{"formula": "Fe (Im-3m, α (bcc), for Ni)", "source": "measured", "activation energy of diffusion [kJ/mol]": 259}
{"formula": "V0.02Zr0.98 (polycrystal, for V, 1166 to 1480 K)", "source": "measured", "activation energy of diffusion [kJ/mol]": 94.15}
{"formula": "Sn (for Sb, along c, 466 to 499 K)", "source": "measured", "activation energy of diffusion [kJ/mol]": 121.8}
{"formula": "V0.005Zr0.995 (polycrystal, for Zr, 1166 to 1480 K)", "source": "measured", "activation energy of diffusion [kJ/mol]": 109.02}
{"formula": "Fe (α, chemical diffusion, 0-4.21 at% Si, for Si, 1173 to 1673 K)", "source": "measured", "activation energy of diffusion [kJ/mol]": 220}
{"formula": "Ti3Al (P63/mmc, D0_19, for Fe)", "source": "measured", "activation energy of diffusion [kJ/mol]": 277}
{"formula": "CaCO3 (R-3c, calcite, at 0.02-24 bar, for C)", "source": "measured", "activation energy of diffusion [kJ/mol]": 364}
{"formula": "Al0.10Fe0.90 (polycrystal, α, paramagnetic state, for Fe, 1156 to 1450 K)", "source": "measured", "activation energy of diffusion [kJ/mol]": 183.5}
{"formula": "Si (for Ge, 1498 to 1598 K)", "source": "measured", "activation energy of diffusion [kJ/mol]": 453}
{"formula": "V (for V, 1150 to 1600 K)", "source": "measured", "activation energy of diffusion [kJ/mol]": 308}
{"formula": "Fe (γ, approximate value, for Fe)", "source": "measured", "activation energy of diffusion [kJ/mol]": 270}
{"formula": "Fe (α, interdiffusion, 1.1 to 1.2 at% Mo, for Mo, 1203 to 1533 K)", "source": "measured", "activation energy of diffusion [kJ/mol]": 241}
{"formula": "Ag (for Pd)", "source": "measured", "activation energy of diffusion [kJ/mol]": 238}
{"formula": "Cu (for Sn, 953 to 1183 K)", "source": "measured", "activation energy of diffusion [kJ/mol]": 188.4}
{"formula": "Fe3Al (Pm-3m, B2, highly disordered B2, composition near Fe3Al, for Fe)", "source": "measured", "activation energy of diffusion [kJ/mol]": 232}
{"formula": "Mg (approximate value, for Mg)", "source": "measured", "activation energy of diffusion [kJ/mol]": 135}